Experimental results

MnFe2O4 (Fd-3m, spinel, about 20% inverse, 0 K) was studied experimentally, and its saturation magnetisation equals 0.7 T.